Q: What melting point has been measured for Li9Al3(P2O7)3(PO4)2 (trigonal, incongruent)?
A: 790 °C.

Task: give the experimental result for CaBr2(H2O)4.
Answer: melting point 110 °C